Experimental results

Experiments find that As (gray, 298 K) has a heat capacity of 25 J/(mol K).
Experiments find that C (Fd-3m, diamond, 298.15 K) has a heat capacity of 6.1 J/(mol K).
Experiments find that TlCl (Pm-3m, CsCl type (B2), 298 K) has a heat capacity of 51 J/(mol K).
Experiments find that EuS (Fm-3m, cubic) has a heat capacity of 51 J/(mol K).
Experiments find that Na (298 K) has a heat capacity of 28 J/(mol K).
Experiments find that SrCO3 (Pnma, strontianite, 291 K) has a heat capacity of 81 J/(mol K).
Experiments find that Be (298 K) has a heat capacity of 15 J/(mol K).
Experiments find that Pt (mean over 0 to 100 °C, 273 to 373 K) has a heat capacity of 25 J/(mol K).
Experiment gives Bi2S3 (Pnma, 298 K) a heat capacity of 123 J/(mol K).
Experiment gives Ce (293 K) a heat capacity of 25 J/(mol K).
Experiments find that Pb (mean value from 0 C) has a heat capacity of 27 J/(mol K).
Experiment gives Zn (298 K) a heat capacity of 25 J/(mol K).
Experiments find that Cs (298 K) has a heat capacity of 32 J/(mol K).
Experiment gives W (298 K) a heat capacity of 24 J/(mol K).
Experiment gives I2 (298 K) a heat capacity of 53 J/(mol K).
Experiment gives Be (hexagonal, 298 K) a heat capacity of 16 J/(mol K).
Experiment gives Ga (300 K) a heat capacity of 25 J/(mol K).
Experiments find that Tb (mean over 0-100 C, 273 to 373 K) has a heat capacity of 29 J/(mol K).
Experiment gives SnS2 (298 K) a heat capacity of 70 J/(mol K).
Experiments find that Be (mean over the range, 273 to 373 K) has a heat capacity of 18 J/(mol K).
Experiments find that Np (298 K) has a heat capacity of 29 J/(mol K).
Experiment gives BaCl2 a heat capacity of 78 J/(mol K).
Experiment gives TaC0.81 (ordered carbon vacancies, 298.16 K) a heat capacity of 34 J/(mol K).
Experiment gives Tb (293 K) a heat capacity of 27 J/(mol K).
Experiment gives MnF2 (P42/mnm, rutile, 298 K) a heat capacity of 68 J/(mol K).
Experiment gives AsS (α, realgar, 298.15 K) a heat capacity of 47 J/(mol K).
Experiments find that CaSO4(H2O)2 (298 K) has a heat capacity of 179 J/(mol K).
Experiment gives HgO (montroydite, 298 K) a heat capacity of 44 J/(mol K).
Experiments find that Cu (annealed, 293.15 K) has a heat capacity of 24 J/(mol K).
Experiments find that EuF3 (Pnma, orthorhombic, 298.15 K) has a heat capacity of 100 J/(mol K).
Experiment gives Au (fcc) a heat capacity of 25 J/(mol K).
Experiments find that ZrO2 (monoclinic, 298 K) has a heat capacity of 56 J/(mol K).